compound, source, unit cell
"Ti3P (P42/n, Ti3P type)", measured, "a = 9.959 Å, c = 4.987 Å"
FeO (cubic), measured, a = 4.28 Å